Reported measurements

Experiments find that KFe2(PO4)2(OH)(H2O)2 (leucophosphite, single-temperature value near room temperature, lowered by antiferromagnetic coupling, for Fe) has an effective paramagnetic moment of 5.13 μB.
Experiments find that Dy2O3 (for Dy, 298 K) has an effective paramagnetic moment of 10.5 μB.